Experimental results

When KAlO2 (for Al-O) is measured, the bond length is 1.66 Å.
When LaB4 (P4/mbm, UB4 type, B(2)-B(3), pair to octahedron, for B-B) is measured, the bond length is 1.775 Å.
When Cd2P6O17 (mean over all PO4 tetrahedra, for P-O) is measured, the bond length is 1.529 Å.
Researchers measured RbI3 (Pnma, shortest contact, for Rb-I, 300 K) and found that its bond length is 3.634 Å.
Researchers measured BaFeSi4O10 (gillespite I, for Fe-O) and found that its bond length is 1.984 Å.
When Y2SiO5 (C2/c, Ce-doped, mean of seven-coordinate Y1 site, for Y-O, 298 K) is measured, the bond length is 2.3674 Å.
When NaN3 (for Na-N) is measured, the bond length is 2.48 Å.
Researchers measured EuNi2P2 (I4/mmm, ThCr2Si2 type, for Eu-Ni) and found that its bond length is 3.08 Å.
Researchers measured MoS3 (amorphous, within chains, approximate, for Mo-S) and found that its bond length is 2.4 Å.
Researchers measured Be3N2 (Ia-3, Tl2O3 type, for Be-N) and found that its bond length is 1.71 Å.
Researchers measured Li2Si (C2/m, for Li-Li) and found that its bond length is 2.92 Å.
When MgO (Fm-3m, rock-salt, for Mg-O) is measured, the bond length is 2.101 Å.
Researchers measured Na2Cu(SO4)2(H2O)2 (P21/c, kröhnkite, shortest of three distances, for Cu-O) and found that its bond length is 1.937 Å.
Researchers measured SrBiO3 (shortest bond, smaller BiO6 site, for Bi-O) and found that its bond length is 2.123 Å.
When Ag0.93Cu1.07S (stromeyerite, shortest of three Cu-S distances, for Cu-S) is measured, the bond length is 2.26 Å.
When Fe3Al2Si3O12 (Ia-3d, garnet, tetrahedral Z site, for Si-O) is measured, the bond length is 1.628 Å.